Values from experiment

CdSe (direct; wurtzite or zinc blende not distinguished, 300 K) | experimental | band gap 1.8 eV
In0.52Al0.48As (F-43m, zincblende, 300 K) | experimental | band gap 1.48 eV
Fe2O3 (n-type) | experimental | band gap 2.0 eV
Sb2S3 (approximate, crystalline, solid-state synthesis) | experimental | band gap 1.55 eV